{"formula": "Pb(UO2)2(VO4)2(H2O)5 (Pbcn, curienite)", "source": "measured", "density [g/cm³]": 4.9}
{"formula": "In1.93As0.07S3 (γ-In2S3 type, trigonal, 298 K)", "source": "measured", "density [g/cm³]": 4.7}
{"formula": "Ag0.899Pd0.101 (90Ag-10Pd by weight)", "source": "measured", "density [g/cm³]": 11}
{"formula": "SrHBr (P4/nmm, PbFCl type)", "source": "measured", "density [g/cm³]": 4.2}